Measured properties

NaCa2Mg2(AsO4)3 (Ia-3d, garnet) was studied experimentally, and its unit cell equals a = 12.37 Å. As measured, BaCeO3 (E2_1 (perovskite type), listed as cubic) is found to have a unit cell of a = 4.39 Å. As measured, Cu3BiS3 (wittichenite) is found to have a unit cell of a = 7.723 Å, b = 10.395 Å, c = 6.716 Å. Ca3Li0.2875Nb1.7875Ga2.925O12 (Ia-3d, garnet, composition is that of the melt) was studied experimentally, and its unit cell equals a = 12.541 Å. As measured, CsIn2(PO4)(HPO4)2(H2O)2 is found to have a unit cell of a = 6.58 Å, b = 18.092 Å, c = 10.18 Å. As measured, Cu3VS4 (cubic, P-43m cell) is found to have a unit cell of a = 5.37 Å. ZnO (hexagonal) was studied experimentally, and its unit cell equals a = 3.253 Å. As measured, Nb3Ge0.9Te6 (orthorhombic, Ge content approximate (x about 0.9)) is found to have a unit cell of a = 6.432 Å. O2 (cubic, 48 K) was studied experimentally, and its unit cell equals a = 6.83 Å. YCrS3 (monoclinic) was studied experimentally, and its unit cell equals a = 5.75 Å, b = 10.65 Å, c = 21.24 Å. As measured, CoPt3 (Pm-3m, L1_2, 973 K) is found to have a unit cell of a = 3.831 Å. As measured, ZrCd (P4/nmm, B11) is found to have a unit cell of a = 3.124 Å, c = 8.75 Å.